Experimental results

According to lab measurements, VF3 (at 589 nm, in the basal plane) has a refractive index of 1.5.

According to lab measurements, PbCrO4 (P21/c, at 671 nm, crocoite, Li light, middle principal value) has a refractive index of 2.4.

In the laboratory, CaCoAsO4OH (at 589 nm, greatest principal value) shows a refractive index of 1.8.

According to lab measurements, KHg(CNS)3 (at 589 nm, least principal value) has a refractive index of 1.7.

According to lab measurements, KH2PO4 (at 630 nm, in the basal plane, 298 K) has a refractive index of 1.5.

According to lab measurements, ZnSiAs2 (I-42d, at 1000 nm, chalcopyrite, in the basal plane) has a refractive index of 3.4.

In the laboratory, CaF2 (at 800 nm) shows a refractive index of 1.4.

According to lab measurements, NaAlSiO4 (at 589 nm, carnegieite, triclinic, middle principal value) has a refractive index of 1.5.